Laboratory data

- HoB12: Debye temperature (measured) 1234 K
- CaF2 (at T about half the Debye temperature, calorimetric): Debye temperature (measured) 470 K
- Th (from low-temperature heat capacity, calorimetric): Debye temperature (measured) 163 K
- Si (Debye fit where heat capacity is half the Dulong-Petit value, calorimetric): Debye temperature (measured) 625 K
- I (calorimetric, 22 to 298 K): Debye temperature (measured) 106 K
- Pd (Fm-3m, fcc, bulk value): Debye temperature (measured) 273.4 K
- Nb0.66Ir0.34: Debye temperature (measured) 388 K
- Na (high-T fit to heat capacity near half the Debye temperature, calorimetric): Debye temperature (measured) 159 K
- Na (best fit of Debye curve to heat capacity over the range, calorimetric, 50 to 240 K): Debye temperature (measured) 172 K
- Au (at T about half the Debye temperature, calorimetric): Debye temperature (measured) 180 K
- Sn (Fd-3m, gray, calorimetric): Debye temperature (measured) 210 K
- Ba8Au5.59Si40.41 (type-I clathrate, fit including Einstein modes, calorimetric): Debye temperature (measured) 343 K
- TiO2 (low-temperature limit, from T^3 law, calorimetric): Debye temperature (measured) 760 K
- Sn (I41/amd, white tin): Debye temperature (measured) 178 K
- Na (low-temperature limit; possibly part bcc, part hcp after martensitic transformation, calorimetric): Debye temperature (measured) 158 K
- Al (low-temperature value): Debye temperature (measured) 428 K
- Pb (average value): Debye temperature (measured) 86 K
- MgFeSiO4 (Pnma, olivine (α), mean over 350-700 K, from heat capacity, calorimetric, 350 to 700 K): Debye temperature (measured) 800 K
- BaF2 (Fm-3m, CaF2 type, elastic): Debye temperature (measured) 282 K
- AgGaS2 (I-42d, T → 0 K): Debye temperature (measured) 255 K
- Si (from specific heat at this temperature, calorimetric, 600 K): Debye temperature (measured) 654 K
- Cu (calorimetric, 0 K): Debye temperature (measured) 342 K
- Cd (298 K): Debye temperature (measured) 221 K
- CoSi (calorimetric): Debye temperature (measured) 510 K
- Sb2Te3: Debye temperature (measured) 179 K
- N (solid, at T about half the Debye temperature, calorimetric): Debye temperature (measured) 70 K
- As: Debye temperature (measured) 280.5 K
- KBr (low-temperature limit, calorimetric): Debye temperature (measured) 173 K
- La0.38Eu0.29Ca0.33MnO3 (from Eu-151 recoil-free fraction, points near transitions excluded): Debye temperature (measured) 265 K
- AlAs (F-43m, sphalerite): Debye temperature (measured) 417 K
- Er0.9Pr0.1Ba2Cu3O6.9 (ceramic, 123, elastic, 80 K): Debye temperature (measured) 387 K
- Ni (bulk value): Debye temperature (measured) 390 K